Experimental results

compound	melting point (lab-measured) [K]
O (solid)	54.75
YB4 (P4/mbm, UB4 type)	2883
ThO2 (Fm-3m, fluorite)	3651
PrCrO3 (approximate)	2690
Mg2NiO3	2573
MgTi2O5	1920
TiS (hexagonal, column does not distinguish melting from decomposition)	2322
V3Si (Pm-3n, A15)	2198